Measured properties

Q: What hole mobility has been measured for Pb0.99K0.01Te0.70Se0.25S0.05 (p-type, nominal composition, possibly nanostructured, Hall, 298 K)?
A: 350.2 cm²/(V s).

Q: What hole mobility has been measured for ZnTe (film, 5.1e+18 carriers per cm³, zincblende, p-type, polycrystalline, 2 at.% Cu, annealed at 350 C, Hall, 298 K)?
A: 8.6 cm²/(V s).

Task: give the experimental result for ZnS (P63mc, wurtzite, 298 K).
Answer: hole mobility 72 cm²/(V s)

Q: What hole mobility has been measured for CuGaSe2 (film, chalcopyrite, highest reported, epitaxial film)?
A: 250 cm²/(V s).

Task: give the experimental result for C (monolayer, graphene, CVD graphene transferred to SiO2/Si, sheet hole density 1.84e14 cm-2, Hall).
Answer: hole mobility 98.6 cm²/(V s)

Task: give the experimental result for CeFe4P12 (1.4e+19 carriers per cm³, filled skutterudite, 298 K).
Answer: hole mobility 24.9 cm²/(V s)

Task: give the experimental result for BP (F-43m, zincblende, heavy holes, 300 K).
Answer: hole mobility 500 cm²/(V s)

Q: What hole mobility has been measured for PbSe (approximate, 90 K)?
A: 12000 cm²/(V s).

Task: give the experimental result for Sr0.98Na0.02CuSeF (film, 3.1e+18 carriers per cm³, p-type, PLD film deposited at 200 C, Hall).
Answer: hole mobility 0.71 cm²/(V s)

Task: give the experimental result for Si (film, 2.2e+15 carriers per cm³, p-type, 1.5 um (100) heteroepitaxial film on sapphire, as deposited, Hall).
Answer: hole mobility 210 cm²/(V s)

Q: What hole mobility has been measured for CuCrO2 (film, p-type, spray pyrolysis at 345 C)?
A: 0.0064 cm²/(V s).

Q: What hole mobility has been measured for Si (Fd-3m, diamond, intrinsic or unintentionally doped, 300 K)?
A: 500 cm²/(V s).